Reported measurements

Experiments find that Rh (standard enthalpy of atomisation) has a cohesive energy of 577 kJ/mol.
Experiment gives K (atomization energy) a cohesive energy of 89 kJ/mol.
Experiment gives Sr (atomisation enthalpy at 298 K, from standard state, 298 K) a cohesive energy of 164 kJ/mol.
Experiment gives B (heat of atomization) a cohesive energy of 563 kJ/mol.
Experiment gives S (enthalpy of atomization at room temperature, 298 K) a cohesive energy of 279 kJ/mol.
Experiment gives Ti (hcp) a cohesive energy of 489 kJ/mol.
Experiments find that Pd (standard atomisation enthalpy) has a cohesive energy of 390 kJ/mol.
Experiments find that Se (enthalpy of formation of monatomic gas at 298 K, 298 K) has a cohesive energy of 223 kJ/mol.
Experiments find that Li (standard atomisation enthalpy at 298 K, 298.15 K) has a cohesive energy of 155 kJ/mol.
Experiment gives S (enthalpy of sublimation to atoms) a cohesive energy of 277 kJ/mol.
Experiment gives Gd (atomisation enthalpy at 298 K, 298 K) a cohesive energy of 398 kJ/mol.
Experiments find that Ac (sublimation enthalpy to monatomic gas at 298 K, 298 K) has a cohesive energy of 406 kJ/mol.
Experiment gives Pb (atomization enthalpy at 25 C, 298 K) a cohesive energy of 195 kJ/mol.
Experiment gives UN a cohesive energy of 1290 kJ/mol.
Experiment gives Pt (fcc) a cohesive energy of 564 kJ/mol.
Experiment gives Zr (heat of sublimation) a cohesive energy of 608 kJ/mol.